Reported measurements

## Ba (Im-3m, polycrystal, bcc)
Measured results
work function: 2.5 eV

## Ni ((110) face, fcc)
Measured results
work function: 4.6 eV

## Zr (Richardson plot, bulk metal)
Measured results
work function: 4.1 eV

## Cs (average value)
Measured results
work function: 1.9 eV

## U (orthorhombic)
Measured results
work function: 3.6 eV

## Mo
Measured results
work function: 4.4 eV

## Dy2O3 (effective work function, Richardson constant 120, 1600 K)
Measured results
work function: 2.8 eV

## Zn
Measured results
work function: 4.3 eV

## V2O5 (film, polycrystalline)
Measured results
work function: 7 eV

## NbC (298 K)
Measured results
work function: 4 eV

## Si ((110) face, 4x5 reconstructed surface, p-type)
Measured results
work function: 4.5 eV

## InSb (F-43m, zinc blende)
Measured results
work function: 4.8 eV